Task: give the experimental result for HgGa2S4 (chalcopyrite type).
Answer: unit cell c = 10.26 Å

Task: give the experimental result for (NH4)2NaBi(NO2)6.
Answer: unit cell a = 10.99 Å

Task: give the experimental result for U4Sb3 (hexagonal).
Answer: unit cell a = 9.27 Å, c = 6.2 Å

Q: What unit cell has been measured for Cu4Mo5O17?
A: a = 9.57 Å, b = 10.96 Å, c = 6.78 Å.

Q: What unit cell has been measured for CaCu3Co4O12 (Im-3, cubic AA'3B4O12-type perovskite)?
A: a = 7.12 Å.

Task: give the experimental result for Mn1.54Ga (P4/mmm, film, L1_0, on MgO (001)).
Answer: unit cell a = 3.91 Å, c = 3.6 Å

Q: What unit cell has been measured for LaTe (Fm-3m, rock-salt)?
A: a = 6.41 Å.

Q: What unit cell has been measured for RbO2 (C11a, face-centred tetragonal cell)?
A: a = 5.98 Å, c = 7 Å.

Task: give the experimental result for Ag3As (hexagonal).
Answer: unit cell a = 2.9 Å, c = 4.71 Å

Task: give the experimental result for Zr3S4 (Fd-3m, NaCl type superstructure).
Answer: unit cell a = 10.25 Å

Task: give the experimental result for C3N4 (film, β).
Answer: unit cell a = 6.28 Å, c = 2.37 Å

Q: What unit cell has been measured for Yb4NiB13 (P4/mnc, 298 K)?
A: c = 7.38 Å.